Measured properties

- (NiO)0.300(ZnO)0.198(Fe2O3)0.502 (ceramic, hot-pressed, porosity below 0.1%): density (lab-measured) 5.3 g/cm³
- NaOCN (293 K): density (lab-measured) 1.893 g/cm³
- GdF3 (293 K): density (lab-measured) 7 g/cm³
- Ca12Al14O33 (mayenite): density (lab-measured) 2.69 g/cm³
- TiN (ceramic, 298 K): density (lab-measured) 5.4 g/cm³
- CaF2 (Fm-3m, fluorite, from specific gravity of mineral): density (lab-measured) 3.18 g/cm³
- Pb0.92La0.08(Zr0.65Ti0.35)0.98O3 (ceramic): density (lab-measured) 7.82 g/cm³
- B2O3 (amorphous, annealed glass): density (lab-measured) 1.85 g/cm³
- Ca(NH4)2(PO3OH)2(H2O) (mundrabillaite, measured specific gravity): density (lab-measured) 2.05 g/cm³
- Sc2(SO4)3 (R-3): density (lab-measured) 2.579 g/cm³
- CaAl2(Si2O7)(OH)2(H2O) (C2221, lawsonite): density (lab-measured) 3.09 g/cm³
- ReCl4O: density (lab-measured) 3.309 g/cm³
- ZnCr2O4 (cubic): density (lab-measured) 5.29 g/cm³
- KCd4(VO4)3 (Cc, distorted scheelite type): density (lab-measured) 4.95 g/cm³
- Ti0.615V0.385 (β): density (lab-measured) 5.044 g/cm³
- IrS2 (Pnma, 300 K): density (lab-measured) 8.43 g/cm³